| Material | Eg (eV) |
|---|---|
| Ta₃Si | 0 |
| NiTa₂ | 0 |